- Ce(Ru0.4Rh0.6)2Si2 (end of plateau in composition): Néel temperature (experimental) 12 K
- Dy3Al5O12: Néel temperature (experimental) 2.54 K
- KMnCl3(H2O)2: Néel temperature (experimental) 2.74 K
- PrNi2As2 (HT): Néel temperature (experimental) 9.5 K